Laboratory data

- Ca0.85Sm0.15MnO3: Néel temperature (measured) 125 K
- Er0.8Dy0.2 (basal plane helix orders first; c-axis component orders at lower temperature): Néel temperature (measured) 104 K